Laboratory data

[measured] (NH4)2MnCl4(H2O)2 (at 589 nm, middle principal value): refractive index = 1.644